Experimental results

- WC (hexagonal, 298 K): resistivity (experimental) 22 μΩ cm